Measured properties

By experiment, one obtains for W2C a resistivity of 80 μΩ cm.